compound & method & Vickers hardness [kgf/mm²] \\
\hline
MgO (ceramic, dense, 2.5 kgf load) & experiment & 500 \\